[experimental] TmFe4B: magnetic order = ferrimagnetic
[experimental] LuFeO3 (orthorhombic distorted perovskite, Fe spins slightly canted, weak ferromagnetism): magnetic order = antiferromagnetic
[experimental] Ba0.5Sr0.5Fe12O19 (ceramic, M-type hexaferrite): magnetic order = ferrimagnetic